Experimental results

formula & method & elastic constant C66 [GPa] \\
\hline
SiO2 (coesite, 298 K) & experiment & 59 \\
Ca5(PO4)3F (fluorapatite, natural Durango crystal, adiabatic, 298 K) & experiment & 50.87 \\
TiO2 (P42/mnm, rutile, 100 K) & experiment & 216.2 \\
PbTiO3 & experiment & 97 \\
BaSO4 (barite, 298 K) & experiment & 28 \\
TeO2 (paratellurite, 293 K) & experiment & 66.8 \\
Ba2Si2TiO8 (fresnoite, 298 K) & experiment & 69.4 \\
FeGe2 (293 K) & experiment & 88.7 \\
K0.8Na0.2NbO3 (orthorhombic, [001]c-poled multidomain, constant field) & experiment & 85 \\
NaCl & experiment & 12.8 \\
Be3Al2(SiO3)6 (beryl) & experiment & 97.25 \\
ZnO (P63mc, film, wurtzite, film on Si substrate) & experiment & 44 \\
MoSi2 (I4/mmm, C11b, 0 K values, 0 K) & experiment & 200 \\
Mg2SiO4 (olivine (forsterite)) & experiment & 79.3 \\
Fe2SiO4 (400 K) & experiment & 55.3 \\
LiGaO2 & experiment & 69 \\